formula	magnetic order (experimental)
SmCrO3 (Pnma)	antiferromagnetic